Experimental results

## SrTiO3
Measured results
band gap: 3.1 eV